BaSO4 (Pnma, barite, Reuss value from single-crystal elastic constants, 298 K) was studied experimentally, and its bulk modulus equals 58.8 GPa.
As measured, Cr2AlC is found to have a bulk modulus of 165 GPa.
Pd (Fm-3m, fcc) was studied experimentally, and its bulk modulus equals 195 GPa.
Pb (cubic, 160 K) was studied experimentally, and its bulk modulus equals 46.8 GPa.
Ag3Co(CN)6 was studied experimentally, and its bulk modulus equals 6.5 GPa.
Ag (polycrystal, annealed, 99.95% pure, 298 K) was studied experimentally, and its bulk modulus equals 101.8 GPa.
PbWO4 (I41/a, scheelite type, K' fixed at 4, 298 K) was studied experimentally, and its bulk modulus equals 64 GPa.
UO2 (from single-crystal elastic constants, 298 K) was studied experimentally, and its bulk modulus equals 212.7 GPa.
NaBr (polycrystal, cubic, 293 K) was studied experimentally, and its bulk modulus equals 19 GPa.
RbCoF3 (Pm-3m, perovskite (cubic), adiabatic, 295 K) was studied experimentally, and its bulk modulus equals 80.13 GPa.
Fe3C (third-order Birch-Murnaghan fit) was studied experimentally, and its bulk modulus equals 174 GPa.
As measured, Al (291 K) is found to have a bulk modulus of 75.8 GPa.
TaC0.98 (Fm-3m, polycrystal, B1, 298 K) was studied experimentally, and its bulk modulus equals 332 GPa.
CaTiO3 was studied experimentally, and its bulk modulus equals 176 GPa.
As measured, MgO (Fm-3m, rock salt, isothermal, converted from adiabatic, 293 K) is found to have a bulk modulus of 161.03 GPa.
CaCO3 (calcite, isotropic polycrystalline average) was studied experimentally, and its bulk modulus equals 70.2 GPa.